RbCuAl(PO4)2 | lab-measured | magnetic order antiferromagnetic
TbNiGe (Pnma, TiNiSi type) | lab-measured | magnetic order antiferromagnetic
Ce3PtIn11 (below the second magnetic transition TN2) | lab-measured | magnetic order antiferromagnetic
CeNiInH1.8 | lab-measured | magnetic order ferromagnetic
Ni(NO3)2(H2O)2 (metamagnet, ferromagnetic layers coupled antiferromagnetically) | lab-measured | magnetic order antiferromagnetic
MnCo0.96Zr0.04Ge (P63/mmc, polycrystal, Ni2In type, 5 K) | lab-measured | magnetic order ferromagnetic
Mn0.98CoGe1.02 (Pnma, polycrystal, TiNiSi type) | lab-measured | magnetic order ferromagnetic
NdS1.37 | lab-measured | magnetic order ferromagnetic
Mn4N (perovskite type) | lab-measured | magnetic order ferrimagnetic
Cd0.5Ni0.5Fe2O4 (Fd-3m, polycrystal, spinel) | lab-measured | magnetic order ferrimagnetic
SmOs4Sb12 (filled skutterudite) | lab-measured | magnetic order ferromagnetic
FeTe (hexagonal, CVD-grown) | lab-measured | magnetic order ferromagnetic
SrRuO3 (film, film on SrTiO3, thicker than 2 monolayers) | lab-measured | magnetic order ferromagnetic
CuBrBa2Nb3O10 (P4/mmm) | lab-measured | magnetic order antiferromagnetic
Li3FeN2 | lab-measured | magnetic order antiferromagnetic
Cr2Ge2Te6 (rhombohedral) | lab-measured | magnetic order ferromagnetic